Values from experiment

In the laboratory, Cu2O (Pn-3m, cuprite, 360 K) shows a thermal conductivity of 4.86 W/(m K).
In the laboratory, Si3N4 (ceramic, commercial sintered ceramic, 295 K) shows a thermal conductivity of 30 W/(m K).